| compound | elastic constant C16 [GPa], experimental |
|---|---|
| CaMoO4 (tetragonal, sign depends on choice of +Z axis, 298 K) | 13 |
| CaMoO4 | 13 |
| CaWO4 (tetragonal, 293 K) | 22 |